Measured properties

Researchers measured SrLaAlO4 (film, 60 nm strained film on SrTiO3) and found that its unit cell is c = 12.72 Å.
Researchers measured BaAl1.7Si0.3O3.7N0.3 (P63, powder, hexagonal) and found that its unit cell is c = 8.8 Å.
When K3NbO4 (β, tetragonal) is measured, the unit cell is a = 6.14 Å, c = 8.37 Å.
Researchers measured Co2C (orthorhombic) and found that its unit cell is a = 2.88 Å, b = 4.45 Å, c = 4.36 Å.
When SnNbS3 (orthorhombic) is measured, the unit cell is a = 22.86 Å.
Researchers measured SiO2 (low tridymite) and found that its unit cell is a = 18.45 Å, b = 4.99 Å, c = 23.83 Å.
When LuFeZn6O9 (P63/mmc, (1,6)-type) is measured, the unit cell is a = 3.32 Å, c = 42.96 Å.
Researchers measured SiS2 (orthorhombic) and found that its unit cell is a = 9.55 Å, b = 5.65 Å, c = 5.54 Å.
When Pd2Zr0.9Y0.1Al (polycrystal, Heusler) is measured, the unit cell is a = 6.43 Å.
When MnAl3 (orthorhombic) is measured, the unit cell is a = 14.79 Å.
When Tb(OH)3 (hexagonal) is measured, the unit cell is a = 6.28 Å, c = 3.57 Å.
Researchers measured GaSe (β, hexagonal) and found that its unit cell is a = 3.74 Å, c = 15.92 Å.
Researchers measured Pu (I4/mmm, delta-prime, extrapolated from higher temperatures, 723 K) and found that its unit cell is a = 3.33 Å, c = 4.46 Å.
When CaGe (orthorhombic) is measured, the unit cell is a = 4 Å, b = 4.58 Å, c = 10.85 Å.
Researchers measured CeNi2 (Fd-3m, C15) and found that its unit cell is a = 7.2 Å.
Researchers measured NaSbBrF3(H2O) and found that its unit cell is a = 8.32 Å, b = 11.37 Å, c = 5.76 Å.